By experiment, one obtains for WO3 (amorphous, film, electrodeposited at -0.8 V for 200 s, direct-allowed Tauc exponent, UV-Vis Tauc plot) an optical gap of 3.37 eV. By experiment, one obtains for AlN (film, epitaxial on Al2O3 (0002), grown at 650 C) an optical gap of 5.6 eV. By experiment, one obtains for ZnO (P63mc, wurtzite, direct, 298 K) an optical gap of 3.2 eV. By experiment, one obtains for Ge25Se75 (amorphous, film, evaporated, annealed at 250 C, Tauc plot) an optical gap of 2.12 eV.